Some typical values of the band-gap energy are 1.8 eV for disilver chromate (Ag₂CrO₄) and 0 eV for chromium germanium carbide.